compound, source, work function [eV]
"LaB6 (ceramic, sintered, Richardson constant 40 A/cm2K2)", measured, 2.4
"Al ((100) face, fcc)", measured, 4.2
"Nb0.5Hf0.5 (arc-melted, annealed at 2000 C)", measured, 3.9
C60 (fcc), measured, 4.7